Values from experiment

Task: give the experimental result for Fe2O3 (α, along c, 298 K).
Answer: electronic permittivity 6.7

Q: What electronic permittivity has been measured for GaSe (P63/mmc, hexagonal, in the basal plane)?
A: 7.44.

Q: What electronic permittivity has been measured for Rb2MnCl4 (I4/mmm, K2NiF4 type, in the basal plane, 300 K)?
A: 2.6.

Q: What electronic permittivity has been measured for CuBr?
A: 4.062.